Measured properties

Gd (hcp, 298 K) was studied experimentally, and its density equals 7.895 g/cm³. AlSb (solid at its melting point) was studied experimentally, and its density equals 4.18 g/cm³. Cs2ZnGe3Se8 (orthorhombic, calculated from lattice parameters) was studied experimentally, and its density equals 4.647 g/cm³. CaWO4 (scheelite, mean specific gravity of gem material) was studied experimentally, and its density equals 6.1 g/cm³. As measured, Ba0.995Ce0.005Ti0.99875O3 (P4mm, ceramic, tetragonal perovskite, X-ray density, conventionally sintered, 298 K) is found to have a density of 6.027 g/cm³. As measured, Zn3BPO7 (β, hexagonal, calculated from X-ray cell) is found to have a density of 4.34 g/cm³. As measured, Cu0.739Zn0.210Al0.051 (polycrystal, α, extruded bar, composition converted from weight percent, Zn as balance) is found to have a density of 8.301 g/cm³. U (theoretical density, 298 K) was studied experimentally, and its density equals 19.04 g/cm³. LiCl (given as relative density) was studied experimentally, and its density equals 2.1 g/cm³. As measured, PuO (fcc) is found to have a density of 13.88 g/cm³. As measured, Be (initial density of shock-compression samples) is found to have a density of 1.85 g/cm³. As measured, UV2O8 (Pnma, orthorhombic, experimental density) is found to have a density of 4.43 g/cm³.